Experimental results

composition & method & refractive index \\
\hline
SiO2 (at 589 nm, tridymite, greatest principal value) & experiment & 1.5 \\
AlN (generally accepted value, visible wavelengths) & experiment & 2.1 \\
GaP (at 300000 nm, printed as square root of permittivity) & experiment & 3.3 \\
MnSiO3 (at 589 nm, rhodonite, greatest principal value) & experiment & 1.7 \\
Na2SO4 (Fddd, at 589 nm, thenardite, least principal value) & experiment & 1.5 \\
ZnS (F-43m, at 10600 nm, zincblende) & experiment & 2.2 \\
CaSO4 (at 589 nm, anhydrite (insoluble, orthorhombic), middle principal value) & experiment & 1.6 \\
Fe9(PO4)4(OH)12 (at 589 nm, laubmannite, middle principal value) & experiment & 1.8 \\
BaTiO3 (at 633 nm, uniaxial, along c) & experiment & 2.4 \\
SiC (at 589 nm, hexagonal, along c, 300 K) & experiment & 2.7 \\
MgF2 (polycrystal, at 9000 nm) & experiment & 1.2 \\
TiO2 (P42/mnm, at 589 nm, rutile, in the basal plane) & experiment & 2.6 \\